composition & method & density [g/cm³] \\
\hline
Cd & experiment & 8.55 \\
SrZrO3 (Pnma, orthorhombic) & experiment & 5.45 \\
GeBi4Te7 (trigonal, from X-ray cell) & experiment & 7.638 \\
CaTiO3 (ceramic, fired body) & experiment & 4.02 \\